Experimental results

According to lab measurements, Mn2SiO4 (Pnma, orthorhombic) has a Curie-Weiss temperature of -163 K.
In the laboratory, ErAl1.9Ni0.1 shows a Curie-Weiss temperature of 16 K.